Reported measurements

According to lab measurements, MnSe (F-43m, β, zinc blende, 298 K) has a unit cell of a = 5.902 Å. According to lab measurements, ZrS2 (P-3m1, CdI2 type) has a unit cell of c = 5.829 Å. According to lab measurements, Si (Fd-3m, A4) has a unit cell of a = 5.435 Å. According to lab measurements, Sr4CuMn2O9 (P321) has a unit cell of a = 9.592 Å, c = 7.811 Å. According to lab measurements, U3O8 (β) has a unit cell of a = 7.069 Å, b = 11.445 Å, c = 8.303 Å. According to lab measurements, (Ag0.79Co0.11)Co(H2O)2BP2O8(H2O)0.67 (hexagonal) has a unit cell of a = 9.432 Å, c = 15.75 Å. In the laboratory, CuGaAlO4 (Fd-3m, spinel) shows a unit cell of a = 8.181 Å. In the laboratory, NbBe2 (Fd-3m, MgCu2 type) shows a unit cell of a = 6.535 Å. In the laboratory, TmBa2Cu3O6.65 (orthorhombic, as grown under 1 atm O2) shows a unit cell of a = 3.81 Å, b = 3.882 Å, c = 11.656 Å. In the laboratory, Sm(Ti0.5Mo0.5)O4 (I41/a, scheelite) shows a unit cell of a = 5.16 Å, c = 11.349 Å. In the laboratory, Ti5Si3 (P63/mcm, D8_8) shows a unit cell of a = 7.49 Å, c = 5.17 Å. According to lab measurements, Ni2(OH)3Br (botallackite type, monoclinic) has a unit cell of c = 5.839 Å.